Reported measurements

- W (Im-3m, bcc, along [100]): Young's modulus (measured) 411 GPa
- Ba8Cu5Ge41 (sample density 5.91 g/cm3, 298 K): Young's modulus (measured) 93 GPa
- Mg: Young's modulus (measured) 45 GPa
- Al87Fe8.7Gd4.3 (amorphous, annealed 5 min at 190 C): Young's modulus (measured) 43 GPa
- Au (nominal value, 300 K): Young's modulus (measured) 82 GPa
- Mo (Im-3m, polycrystal, bcc, 298 K): Young's modulus (measured) 325 GPa
- Fe0.83Ga0.17 (along [100]): Young's modulus (measured) 65 GPa
- MgO (recommended reference value E0, fully dense): Young's modulus (measured) 300 GPa
- MgO (polycrystal, cubic, polycrystal average from single-crystal data, 293 K): Young's modulus (measured) 300 GPa
- YBa2Cu3O7 (film): Young's modulus (measured) 123 GPa
- Cu (dynamic modulus): Young's modulus (measured) 125 GPa
- Ti (P63/mmc, hcp, average modulus): Young's modulus (measured) 116 GPa
- Sr: Young's modulus (measured) 16 GPa
- Cu (fcc): Young's modulus (measured) 111 GPa
- SiO2 (amorphous, single-mode optical fibre): Young's modulus (measured) 70 GPa
- BeO (ceramic, sintered ceramic): Young's modulus (measured) 345 GPa
- Zn (polycrystal, common drawn wire): Young's modulus (measured) 94 GPa
- Fe (industrial pure iron): Young's modulus (measured) 205 GPa
- Ti (hexagonal, 298 K): Young's modulus (measured) 107 GPa
- Ti (P63/mmc, polycrystal, alpha, commercially pure): Young's modulus (measured) 132 GPa
- Au (Fm-3m, fcc): Young's modulus (measured) 74 GPa
- Si (Fd-3m, diamond, along [111]): Young's modulus (measured) 180 GPa
- W2C: Young's modulus (measured) 421 GPa
- VN (film, cubic, epitaxial (001) film on MgO, derived from measured stiffnesses, along [111]): Young's modulus (measured) 342 GPa